[measured] MgS (cubic, theoretical density): density = 2.68 g/cm³
[measured] Hg2Cl2 (I4/mmm, calomel, X-ray density): density = 7.269 g/cm³
[measured] TiO2 (Pbca, brookite, specific gravity of mineral): density = 4.1 g/cm³
[measured] Na2SO4 (Fddd, thenardite): density = 2.66 g/cm³
[measured] VCl3 (rhombohedral): density = 2.87 g/cm³
[measured] Ni0.963V0.037 (polycrystal, 293 K): density = 8.87 g/cm³
[measured] CoAsS (Pca21, cobaltite): density = 6.34 g/cm³
[measured] Ga2S3 (Cc, monoclinic, wurtzite superstructure): density = 3.77 g/cm³